- W (not alloyed): Poisson's ratio (measured) 0.3
- Mo: Poisson's ratio (measured) 0.28
- SiC (approximate, typical value, 298 K): Poisson's ratio (measured) 0.14
- SiC (ceramic, α, ceramic of density 3.14 g/cm3): Poisson's ratio (measured) 0.14
- SiC (beta, CVD, 298 K): Poisson's ratio (measured) 0.21
- Ag (cubic, 298 K): Poisson's ratio (measured) 0.3701
- BaSO4 (barite, isotropic polycrystal average): Poisson's ratio (measured) 0.33
- Be (polycrystal, hot isostatic pressed, grade I-70H): Poisson's ratio (measured) 0.1
- Al2O3 (ceramic, sintered, 99.8% pure, density 3.82 g/cm3): Poisson's ratio (measured) 0.22
- MgO (isotropic average from single-crystal constants, 800 K): Poisson's ratio (measured) 0.194
- Eu (Im-3m, bcc): Poisson's ratio (measured) 0.167
- Ti (hcp): Poisson's ratio (measured) 0.33